Measured properties

Experiments find that CdSe (film, direct, vapor transport deposited film, photoluminescence) has a band gap of 1.72 eV.

Experiment gives GaN (hexagonal, 0 K) a band gap of 3.48 eV.

Experiment gives GaN (P63mc, wurtzite, 298 K) a band gap of 3.4 eV.

Experiment gives CdTe (20 to 30 K) a band gap of 1.6 eV.

Experiments find that Cs2TeI6 (Fm-3m, indirect) has a band gap of 1.5 eV.

Experiments find that TlSe (I4/mcm, tetragonal) has a band gap of 0.7 eV.

Experiments find that EuSe (Fm-3m, halite, 298 K) has a band gap of 1.8 eV.

Experiment gives NaBa4Ge3S10Cl (hexagonal) a band gap of 3.49 eV.

Experiments find that Zn2NF has a band gap of 2.8 eV.

Experiment gives WS2 (indirect) a band gap of 1.35 eV.

Experiment gives Li2CdGeS4 a band gap of 3.1 eV.

Experiment gives Cd0.23Hg0.77Te (298 K) a band gap of 0.2 eV.